- WSe2 (indirect): band gap (lab-measured) 1.2 eV
- InSb (direct, near 0 K, 0 K): band gap (lab-measured) 0.2 eV